- ZnO (P63mc, wurtzite, bulk): band gap (experimental) 3.37 eV
- PbTe (direct, 77 K): band gap (experimental) 0.22 eV
- SnO2 (typical bulk value): band gap (experimental) 3.6 eV
- SiC (F-43m, 3C, indirect, Γ15v-X1c): band gap (experimental) 2.39 eV
- GaAs (0 K): band gap (experimental) 1.52 eV
- GaN (film, Mg-doped MOVPE layer, compressive biaxial strain, reflection, 4 K): band gap (experimental) 3.51 eV
- Cd0.9Mn0.1Te (80 K): band gap (experimental) 1.72 eV
- PbS (Fm-3m, rock-salt, optical, 0 K): band gap (experimental) 0.29 eV
- CdTe (bulk macrocrystals): band gap (experimental) 1.5 eV
- SrNbO2N (n-type): band gap (experimental) 2.0 eV
- CdTe (direct): band gap (experimental) 1.47 eV
- InAs (F-43m, zincblende, direct, thermal gap, 300 K): band gap (experimental) 0.35 eV
- MgTe: band gap (experimental) 3.49 eV
- InN (P63mc, wurtzite, direct, 300 K): band gap (experimental) 0.64 eV
- InSb (F-43m, zinc blende): band gap (experimental) 0.18 eV
- Si3N4 (amorphous, approximate, 298 K): band gap (experimental) 5.0 eV